| Crystal | Band-gap energy (eV) |
|---|---|
| HfIrSi | 0 |
| Cu2SrSiS4 | 3.04 |
| Rh3Si5Y2 | 0 |
| CaSiN2 (orthorhombic) | 4.16 |